Laboratory data

- GaP (acceptor, Ga site, low concentration, for Zn): defect level above the valence band (experimental) 70 meV
- GaN (acceptor, activation energy, approximate, for Mg): defect level above the valence band (experimental) 160 meV
- GaN (acceptor, for Mg): defect level above the valence band (experimental) 140 meV
- C (diamond, acceptor, for B): defect level above the valence band (experimental) 368 meV